Na4Mn4Ti5O18 (orthorhombic) was studied experimentally, and its unit cell equals a = 9.27 Å, b = 26.6 Å, c = 2.89 Å. As measured, GeSe0.775Te0.225 (hexagonal, 648 K) is found to have a unit cell of a = 3.83 Å, c = 15.7 Å. KCoF3 (Pm-3m, cubic perovskite, 293 K) was studied experimentally, and its unit cell equals a = 4.07 Å. FeCo (α) was studied experimentally, and its unit cell equals a = 2.85 Å. CaSnO3 (GdFeO3-type orthorhombic perovskite, 298 K) was studied experimentally, and its unit cell equals a = 5.51 Å, b = 5.66 Å, c = 7.88 Å. As measured, DyCrO3 is found to have a unit cell of a = 5.26 Å, b = 5.52 Å, c = 7.56 Å. As measured, HoH3 (hexagonal) is found to have a unit cell of a = 3.64 Å, c = 6.56 Å. AgZn (ζ, Bb, phase below 260 °C) was studied experimentally, and its unit cell equals a = 7.64 Å, c = 2.82 Å. RbMnF4 (5 K) was studied experimentally, and its unit cell equals a = 7.79 Å, b = 7.73 Å, c = 6 Å. As measured, Fe3C (orthorhombic) is found to have a unit cell of a = 4.51 Å, b = 5.08 Å, c = 6.73 Å. As measured, PrMo6S8 (R-3, rhombohedral, hexagonal axes) is found to have a unit cell of a = 9.1 Å, c = 11.44 Å. As measured, ErNi7B3 (I41/amd, 298 K) is found to have a unit cell of a = 7.67 Å, c = 15.58 Å. As measured, BaMgFe6O11 (R-3m, Y-type hexagonal ferrite) is found to have a unit cell of a = 5.88 Å, c = 43.46 Å. Al2(AsO4)(OH)3(H2O)3 (bulachite) was studied experimentally, and its unit cell equals a = 15.53 Å, b = 17.78 Å. GaPt2 (α) was studied experimentally, and its unit cell equals a = 16.44 Å, b = 3.92 Å, c = 5.49 Å. As measured, LaGaO3 (perovskite) is found to have a unit cell of a = 3.89 Å.